Laboratory data

formula & method & microindentation hardness [kgf/mm²] \\
\hline
ZrC (face-centred cubic) & experiment & 2600 \\
Pd0.270Co0.730 (film, electrodeposited from pyrophosphate bath) & experiment & 525 \\
Co3B (50 g load) & experiment & 1150 \\
NbBe12 (tetragonal) & experiment & 500 \\
V2C (hexagonal close-packed L'3, 50-200 g load) & experiment & 2140 \\
Si (as cast, 293 K) & experiment & 1100 \\
C (Fd-3m, diamond, CVD) & experiment & 8300 \\
Bi4Ge3O12 (I-43d, eulytite type) & experiment & 315 \\
NbC0.42 (hexagonal, load 50 g) & experiment & 1890 \\
TiC (cubic) & experiment & 2988 \\
TiSi2 (Fddd) & experiment & 870 \\
AgI & experiment & 7 \\
HfN (load 50 g) & experiment & 1640 \\
CrSi2 (P6222, C40, 100 g load) & experiment & 1100 \\
ThC (0.25% free C, load 200 g) & experiment & 850 \\
TaB (load 50 g) & experiment & 3130 \\